[lab-measured] Co (200 K): thermal conductivity = 116.01 W/(m K)
[lab-measured] SnSe (polycrystal, 2.5e+18 carriers per cm³, n-type, 1% Sb-doped, sintered nanostructured, 823 K): thermal conductivity = 0.31 W/(m K)
[lab-measured] Cu2GeS3 (high-temperature phase, 300 K): thermal conductivity = 1.2 W/(m K)
[lab-measured] C (pyrolytic graphite, in the basal plane, 2373 K): thermal conductivity = 84 W/(m K)
[lab-measured] CdS (P63mc, greenockite, 500 K): thermal conductivity = 13 W/(m K)
[lab-measured] Fe (polycrystal, vacuum-melted electrolytic iron, mean grain count 10, 83 K): thermal conductivity = 184 W/(m K)
[lab-measured] Fe (573 K): thermal conductivity = 54 W/(m K)
[lab-measured] La1.92Ca0.08Zr2O7 (1273 K): thermal conductivity = 2.3 W/(m K)
[lab-measured] CdSb (polycrystal, doped with 1% Cu, p-type, 298 K): thermal conductivity = 1.83 W/(m K)
[lab-measured] Zr3Al2: thermal conductivity = 15.7 W/(m K)
[lab-measured] Nb2N (hexagonal): thermal conductivity = 8.31 W/(m K)
[lab-measured] Bi1.5Pb0.5Sr2.5Y0.5Co2O9 (ceramic, oxygen-deficient, O9-delta, 400 K): thermal conductivity = 0.9 W/(m K)
[lab-measured] Si (film, polycrystalline silicon, reduced by grain boundaries): thermal conductivity = 24 W/(m K)
[lab-measured] SiC (1e+20 carriers per cm³, 6H, p-type, Al-doped, in the basal plane, 293 K): thermal conductivity = 142 W/(m K)
[lab-measured] Cr (293 K): thermal conductivity = 83.7 W/(m K)
[lab-measured] Yb0.2Y1.8O3 (ceramic, 88 K): thermal conductivity = 11 W/(m K)